Experimental results

- MoO3(H2O) (triclinic): unit cell (measured) a = 6.553 Å, b = 7.372 Å, c = 3.707 Å